Measured properties

NbSn2 (CuMg2 type) was studied experimentally, and its unit cell equals a = 5.645 Å, b = 9.858 Å, c = 19.121 Å. As measured, Ge0.2Na0.8Sb0.8Te1.8 (cubic, metastable, quenched) is found to have a unit cell of a = 6.282 Å. As measured, TiS2 (P-3m1, CdI2 type) is found to have a unit cell of a = 3.4 Å, c = 5.69 Å. Cs2Sr(N3)4 was studied experimentally, and its unit cell equals a = 12.642 Å, b = 14.545 Å, c = 11.833 Å. As measured, Mn (α, complex cubic, 298 K) is found to have a unit cell of a = 8.912 Å. As measured, Mo2C (α, orthorhombic) is found to have a unit cell of a = 4.732 Å. As measured, Yb1.708Ni21B6 (Fm-3m, 298 K) is found to have a unit cell of a = 10.618 Å.